Laboratory data

- Bi1.05NbSe3.0 (misfit layered crystal, EDX composition): unit cell (measured) c = 24.18 Å
- Pb5(VO4)3Cl (P63/m, vanadinite): unit cell (measured) a = 10.33 Å, c = 7.35 Å
- Na2CaFe5Si8O22(OH)2 (ferro-richterite, synthetic): unit cell (measured) a = 9.982 Å, b = 18.223 Å, c = 5.298 Å
- Na0.67NbS2 (powder, ζ, alkali content x approximately 2/3): unit cell (measured) a = 3.363 Å, c = 14.525 Å
- BaIr0.33Ti0.67O3 (P63/mmc, hexagonal BaTiO3 type): unit cell (measured) a = 5.74 Å, c = 14.2 Å
- MgFe2O4 (Fd-3m, ceramic, spinel, slowly cooled at 10 C/h): unit cell (measured) a = 8.363 Å
- WO3 (monoclinic, phase stable 290 to 623 K): unit cell (measured) a = 7.297 Å, b = 7.539 Å, c = 7.688 Å
- U3O8 (α, orthorhombic): unit cell (measured) a = 6.721 Å, c = 4.149 Å
- Ce3Ni2B2N3 (tetragonal): unit cell (measured) c = 20.283 Å
- Ba(Cd0.33Ta0.67)O3 (perovskite): unit cell (measured) a = 4.167 Å
- CaCO3 (vaterite): unit cell (measured) a = 7.15 Å, c = 16.94 Å
- YBa2(Cu0.985Co0.015)3O6 (polycrystal, tetragonal 123, nitrogen-annealed, nominal oxygen content 6): unit cell (measured) a = 3.861 Å, c = 11.813 Å
- Cu2ZnSn(S0.31Se0.69)4 (film): unit cell (measured) a = 5.613 Å, c = 11.147 Å
- CsIO3 (E2_1 (perovskite type)): unit cell (measured) a = 4.67 Å
- Sr2(B5O8(OH))2B(OH)3(H2O) (veatchite-A): unit cell (measured) a = 20.8 Å, b = 11.72 Å, c = 6.63 Å
- PbTeO3 (monoclinic, sample at 52 mol% PbO): unit cell (measured) a = 27.59 Å, b = 4.61 Å, c = 17.97 Å
- Sr2VO4 (powder): unit cell (measured) a = 3.834 Å, c = 12.57 Å
- Sn3Pb6Sb3FeS16 (potosiite, pseudo-hexagonal subcell, triclinic): unit cell (measured) c = 17.28 Å
- Dy(OH)2Cl (1s monoclinic): unit cell (measured) c = 6.626 Å
- K2Se (cubic): unit cell (measured) a = 7.691 Å
- ThB6 (cubic): unit cell (measured) a = 4.1 Å
- PrAlO3 (rhombohedral, hexagonal cell): unit cell (measured) a = 5.334 Å, c = 12.97 Å
- Al2Cu (θ (tetragonal), precipitate in Al alloy matrix): unit cell (measured) a = 6.07 Å, c = 4.87 Å
- LuB4 (tetragonal): unit cell (measured) a = 7.036 Å, c = 3.974 Å
- CuTlS2 (I-42d, chalcopyrite, 298 K): unit cell (measured) a = 5.58 Å, c = 11.16 Å
- V (Im-3m, bcc): unit cell (measured) a = 3.01 Å
- Ga (stable form, A11): unit cell (measured) a = 4.524 Å, b = 7.661 Å, c = 4.523 Å
- Be2C (Fm-3m, CaF2 type): unit cell (measured) a = 4.35 Å
- Ni0.5Pd0.5As2 (Pa-3, pyrite, 298 K): unit cell (measured) a = 5.877 Å
- NpCl4 (tetragonal): unit cell (measured) a = 8.25 Å, c = 7.46 Å
- Fe2B (I4/mcm, CuAl2 type): unit cell (measured) a = 5.078 Å
- Rb2Zn(H2O)6(SeO4)2: unit cell (measured) a = 9.352 Å, b = 12.626 Å, c = 6.36 Å